Measured properties

[measured] AlN (P63mc, wurtzite, high purity, light polarised E perpendicular to c, 300 K): band gap = 5.88 eV
[measured] GaAs (F-43m, zincblende, 0 K): band gap = 1.58 eV
[measured] PbTe (direct, 77 K): band gap = 0.22 eV
[measured] Mg2Si (Fm-3m, antifluorite, indirect, 0 K): band gap = 0.77 eV
[measured] NaSn18BiTe20 (cubic): band gap = 0.19 eV
[measured] GaAs0.55P0.45 (at direct-indirect crossover): band gap = 2.1 eV
[measured] GaP (p-type): band gap = 2.3 eV
[measured] Ir3Si5 (monoclinic, indirect, 300 K): band gap = 1.2 eV
[measured] InAs (minimum gap, Varshni fit extrapolated to 0 K, 0 K): band gap = 0.42 eV
[measured] Cs3Sb2Cl9 (α): band gap = 3.0 eV
[measured] MgO (Fm-3m, NaCl type): band gap = 7.3 eV
[measured] AlAs (F-43m, sphalerite, 298 K): band gap = 2.23 eV